Experimental results

formula	monoclinic angle β (measured) [°]
CaTiF5 (CaCrF5 type)	115.7
Na3Mg4FeSi8O22(OH)2 (magnesio-arfvedsonite, 298 K)	104.2
Pb3As4S9 (baumhauerite, monoclinic)	97.49
Ni5(OH)4(AsO4)2 (reppiaite type)	98.7